Laboratory data

- C (diamond, activated chemisorption, for H2): heat of adsorption (experimental) 58 kcal/mol
- Fe ((110) face, bond energy per adsorbed atom, for N): heat of adsorption (experimental) 140 kcal/mol
- Rh (film, initial heat, dissociative chemisorption, per mole H2, for H2): heat of adsorption (experimental) 26 kcal/mol
- W (desorption energy, for CO): heat of adsorption (experimental) 90 kcal/mol
- Ag ((110) face, low coverage, per adsorbed atom, for O): heat of adsorption (experimental) 80 kcal/mol
- C (powder, graphite, graphitized carbon black (Sterling MT), for cyclohexane C6H12): heat of adsorption (experimental) 8.7 kcal/mol
- Nb (film, initial heat, for CO2, 298 K): heat of adsorption (experimental) 162 kcal/mol
- Pt (initial heat, per mole H2, for H2): heat of adsorption (experimental) 25 kcal/mol